Experimental results

Researchers measured ReCl5 (298 K) and found that its formation enthalpy is -360 kJ/mol. Researchers measured AuSb2 and found that its formation enthalpy is -16 kJ/mol.